Experimental results

According to lab measurements, AlP (at photon energy near the band gap, 300 K) has a refractive index of 3.